Reported measurements

Experiments find that AgPb3MnSb5S12 (at 400 nm, uchucchacuaite, R1, lower of two polarisations) has a reflectance of 36.2 %. Experiments find that Pd (at 750 nm) has a reflectance of 66 %. Experiments find that CuAsS (Pna21, at 580 nm, lautite, R1, lower polarised reflectance) has a reflectance of 30.2 %. Experiments find that GaAs (at 500 nm, 298 K) has a reflectance of 39 %. Experiment gives TlFeS2 (at 400 nm, raguinite, R2, higher of the two polarised values) a reflectance of 28 %. Experiments find that Fe (at 8000 nm, polished, near-normal incidence) has a reflectance of 94 %. Experiment gives CuS (P63/mmc, at 700 nm, covellite, polarised, R2 of the R1-R2 pair) a reflectance of 22.3 %. Experiments find that CuPtBiS3 (P212121, at 589 nm, lisiguangite, R1, in air; natural, about 14% Pd on Pt site) has a reflectance of 40.7 %.